Measured properties

Ba(ClO4)2(H2O)3 (298 K) by measurement -> formation enthalpy -404.3 kcal/mol
FeS2 (Pa-3, pyrite, 298 K) by measurement -> formation enthalpy -38.62 kcal/mol